Experimental results

Be (P63/mmc, hexagonal, shorter of two neighbour distances, for Be-Be) by measurement -> bond length 2.2 Å
Si3N4 (amorphous, average, for Si-N) by measurement -> bond length 1.7 Å
PuAs (Fm-3m, NaCl type, for Pu-As) by measurement -> bond length 2.9 Å
AgO (monoclinic, Ag(I)-O distance, for Ag-O) by measurement -> bond length 2.2 Å
CuTe (vulcanite, for Te-Te) by measurement -> bond length 3.2 Å
RbF (Fm-3m, NaCl structure, half the experimental lattice constant, for Rb-F) by measurement -> bond length 2.8 Å
Ag2MoO4 (Fd-3m, spinel, for Ag-O) by measurement -> bond length 2.4 Å
ErRh4B4 (I41/acd, LuRu4B4 type, for Rh-Rh) by measurement -> bond length 2.7 Å